Reported measurements

Researchers measured V (300 K) and found that its heat capacity is 25 J/(mol K). Researchers measured La (III) and found that its heat capacity is 28 J/(mol K). When Pt is measured, the heat capacity is 26 J/(mol K). Researchers measured Hf and found that its heat capacity is 26 J/(mol K). When PbS (cubic, 298 K) is measured, the heat capacity is 50 J/(mol K). When Na2CO3 (292.1 K) is measured, the heat capacity is 110 J/(mol K). When Si (amorphous, 276 to 323 K) is measured, the heat capacity is 21 J/(mol K). Researchers measured MnSiO3 (300 K) and found that its heat capacity is 82 J/(mol K).